K2ZnCl4 (289 to 320 K) by measurement -> heat capacity 181 J/(mol K)
U (orthorhombic) by measurement -> heat capacity 27.67 J/(mol K)
Pb (mean over 0 to 100 °C, 273 to 373 K) by measurement -> heat capacity 26.9 J/(mol K)
SiO2 (quartz, mean over 12 to 100 C, 285 to 373 K) by measurement -> heat capacity 47.4 J/(mol K)
Ga (A11) by measurement -> heat capacity 26.07 J/(mol K)
BeAl2O4 (Pnma, chrysoberyl, 298 K) by measurement -> heat capacity 104.6 J/(mol K)
ThCl4 (298 K) by measurement -> heat capacity 120.3 J/(mol K)
Ag (mean Cp over the temperature range, 288 to 373 K) by measurement -> heat capacity 25.3 J/(mol K)
NbO (298 K) by measurement -> heat capacity 41.29 J/(mol K)
Sn (I41/amd, β (white tin), mean over 0 to 100 C, 273 to 373 K) by measurement -> heat capacity 26.5 J/(mol K)
CuSO4 (300 K) by measurement -> heat capacity 99.25 J/(mol K)
B (amorphous, 300 K) by measurement -> heat capacity 12.054 J/(mol K)
V (mean over 0 to 100 °C, 273 to 373 K) by measurement -> heat capacity 25.5 J/(mol K)
CdBr2 (R-3m, C19, 298.15 K) by measurement -> heat capacity 76.57 J/(mol K)
Ge (Fd-3m, diamond, mean over 0-100 C, 273 to 373 K) by measurement -> heat capacity 22.5 J/(mol K)
CaFe2O4 (298 K) by measurement -> heat capacity 153.6 J/(mol K)
Pt (290 to 365 K) by measurement -> heat capacity 25.83 J/(mol K)
Ti (P63/mmc, hcp, 293 K) by measurement -> heat capacity 24.9 J/(mol K)
Al2SiO5 (P-1, kyanite, 298 K) by measurement -> heat capacity 121.71 J/(mol K)
Sb4O6 (solid I, 298 K) by measurement -> heat capacity 202.76 J/(mol K)
W (298 K) by measurement -> heat capacity 24.6 J/(mol K)
SnO2 (tetragonal, 298 K) by measurement -> heat capacity 52.59 J/(mol K)
Na2SiO3 (298 K) by measurement -> heat capacity 111.9 J/(mol K)
MgH2 (298 K) by measurement -> heat capacity 35.4 J/(mol K)
KAlSiO4 (kaliophilite, 298 K) by measurement -> heat capacity 119.7 J/(mol K)
UO2Cl2 (Pnma, 298.15 K) by measurement -> heat capacity 107.9 J/(mol K)
K (288 K) by measurement -> heat capacity 29.135 J/(mol K)
GeO2 (crII, 298.15 K) by measurement -> heat capacity 50.166 J/(mol K)
SiC (ceramic, commercial dense grade, nil apparent porosity) by measurement -> heat capacity 26.8 J/(mol K)
Al2O3 (R-3c, α, 296 K) by measurement -> heat capacity 81.5 J/(mol K)
TlF (298 K) by measurement -> heat capacity 55 J/(mol K)
CaF2 (Fm-3m) by measurement -> heat capacity 71.16 J/(mol K)